Values from experiment

## Fe3Si2O5(OH)4 (greenalite, planar antiferromagnet)
Measured results
magnetic order: antiferromagnetic

## Fe2O3 (α, weak ferromagnetism between 265 and 950 K)
Measured results
magnetic order: antiferromagnetic

## NiS (P63/mmc, NiAs type, below 265 K, quenched metastable phase, stoichiometric)
Measured results
magnetic order: antiferromagnetic

## MnSe2 (Pa-3, pyrite, 4.2 K)
Measured results
magnetic order: antiferromagnetic